{"formula": "ZrMo2O8 (cubic, 11 to 573 K)", "source": "experimental", "linear thermal expansion coefficient [10⁻⁶/K]": -4.9}
{"formula": "Cr2N (hexagonal)", "source": "experimental", "linear thermal expansion coefficient [10⁻⁶/K]": 9.41}
{"formula": "ZrSi2", "source": "experimental", "linear thermal expansion coefficient [10⁻⁶/K]": 8.3}
{"formula": "Al", "source": "experimental", "linear thermal expansion coefficient [10⁻⁶/K]": 24.8}
{"formula": "Pt (600 K)", "source": "experimental", "linear thermal expansion coefficient [10⁻⁶/K]": 9.7}
{"formula": "Fe0.691Pd0.309 (quenched, 373 to 473 K)", "source": "experimental", "linear thermal expansion coefficient [10⁻⁶/K]": 1}
{"formula": "Li (300 K)", "source": "experimental", "linear thermal expansion coefficient [10⁻⁶/K]": 47.1}
{"formula": "Al0.2Zr0.9Mg0.9W3O12 (powder, orthorhombic, mean linear, from cell volume, after release of crystal water, 403 to 923 K)", "source": "experimental", "linear thermal expansion coefficient [10⁻⁶/K]": -0.058}